Measured properties

formula, source, unit cell
"MgFe2O4 (Fd-3m, spinel)", lab-measured, a = 8.366 Å
"Th0.8Nd0.2O1.9 (Fm-3m, fluorite)", lab-measured, a = 5.594 Å
FeAl2 (triclinic), lab-measured, "a = 4.872 Å, b = 6.459 Å, c = 8.794 Å"
"CaMn2Fe3(PO4)4(OH)3(H2O)2 (keckite, P21/a setting)", lab-measured, "a = 15.02 Å, b = 7.19 Å, c = 19.74 Å"
"Mn3.8Sn (P63/mmc, D0_19 (Ni3Sn type))", lab-measured, "a = 5.64 Å, c = 4.52 Å"
Cs3CoCl5 (K3_1 type), lab-measured, "a = 9.2 Å, c = 14.5 Å"
"Nb6Sn5 (β-Ti6Sn5 type, orthorhombic)", lab-measured, b = 9.204 Å
LiCoBO3 (monoclinic), lab-measured, "a = 5.13 Å, b = 8.84 Å, c = 10.1 Å"